Measured properties

Measurements on LiNbO3 (at 633 nm, r42, unclamped) yield a Pockels coefficient of 32.6 pm/V. Measurements on (PbMg0.3333Nb0.6667O3)0.70(PbTiO3)0.30 (effective coefficient r_c, poled along <111>, 298 K) yield a Pockels coefficient of 107 pm/V.